Experimental results

compound	elastic constant C11 (lab-measured) [GPa]
V (Im-3m, bcc, 298 K)	230.9
La1.86Sr0.14CuO4 (297 K)	248